Experimental results

BeCl2 (β (orthorhombic body-centred)) | experimental | density 2.01 g/cm³
NiCl2 (298 K) | experimental | density 3.55 g/cm³
GeS2 | experimental | density 3.09 g/cm³
Al6Si2O13 (mullite) | experimental | density 3.167 g/cm³
Se (trigonal) | experimental | density 4.82 g/cm³
Na2Ca2(CO3)3 (Amm2, shortite, X-ray density from cell) | experimental | density 2.605 g/cm³
HgI2 | experimental | density 6.3 g/cm³
NaCrSi2O6 (kosmochlor) | experimental | density 3.56 g/cm³